{"formula": "Cu(UO2)2(PO4)2(H2O)8 (P4/nmm, at 440 nm, metatorbernite, along c)", "source": "experimental", "refractive index": 1.6}
{"formula": "Li2SO4(H2O) (at 589 nm, least principal value)", "source": "experimental", "refractive index": 1.5}
{"formula": "BaMn2FeOSi2O7(OH) (C2/m, at 589 nm, ericssonite, greatest principal value)", "source": "experimental", "refractive index": 1.9}
{"formula": "Fe3Al2Si3O12 (at 589 nm, almandine garnet)", "source": "experimental", "refractive index": 1.8}
{"formula": "Au (film, at 135 nm, evaporated)", "source": "experimental", "refractive index": 1.3}
{"formula": "UO3(H2O)2 (at 589 nm, schoepite, greatest principal value)", "source": "experimental", "refractive index": 1.7}
{"formula": "AlO(OH) (at 589 nm, boehmite)", "source": "experimental", "refractive index": 1.6}
{"formula": "PbZr0.52Ti0.48O3 (film, polycrystalline sputtered film, composition of target)", "source": "experimental", "refractive index": 2.4}
{"formula": "CuSO4 (at 589 nm, hydrocyanite)", "source": "experimental", "refractive index": 1.7}
{"formula": "SrCO3 (at 589 nm)", "source": "experimental", "refractive index": 1.6}
{"formula": "Th (at 633 nm)", "source": "experimental", "refractive index": 1.7}
{"formula": "CaMnMg2Al2(PO4)4(OH)2(H2O)8 (P2/c, at 589 nm, whiteite-(CaMnMg), least principal value)", "source": "experimental", "refractive index": 1.6}
{"formula": "Si (at 532 nm)", "source": "experimental", "refractive index": 4.1}
{"formula": "BaB2O4 (R3c, at 213.8 nm, β, in the basal plane)", "source": "experimental", "refractive index": 1.9}
{"formula": "Cu(UO2)2(AsO4)2(H2O)8 (P42/n, at 589 nm, meta-zeunerite, natural crystal, varies with water content, along c)", "source": "experimental", "refractive index": 1.6}
{"formula": "KCa4Si8O20F(H2O)8 (at 589 nm, apophyllite, greatest principal value)", "source": "experimental", "refractive index": 1.5}
{"formula": "AgAsS2 (at 589 nm, biaxial form, least principal value)", "source": "experimental", "refractive index": 2.5}
{"formula": "Sr5(PO4)3Cl (at 589 nm, in the basal plane)", "source": "experimental", "refractive index": 1.6}
{"formula": "Au (at 1550 nm)", "source": "experimental", "refractive index": 0.17}
{"formula": "SiO2 (at 7000 nm, α-quartz, in the basal plane, 298 K)", "source": "experimental", "refractive index": 1.2}
{"formula": "RbBe2F5 (mean index)", "source": "experimental", "refractive index": 1.3}
{"formula": "SrS2O6(H2O)4 (at 589 nm, hexagonal, relative to air, along c)", "source": "experimental", "refractive index": 1.5}
{"formula": "Ba2Na4CeFeNb2Si8O28(H2O)5 (P63/mcm, at 589 nm, ilimaussite, in the basal plane)", "source": "experimental", "refractive index": 1.7}
{"formula": "CuTeO3(H2O) (at 589 nm, graemite, least principal value)", "source": "experimental", "refractive index": 1.9}